Laboratory data

composition & method & density [g/cm³] \\
\hline
CaTiO3 (perovskite) & experiment & 4 \\
Na6(CO3)(SO4)2 (burkeite, natural mineral, specific gravity) & experiment & 2.57 \\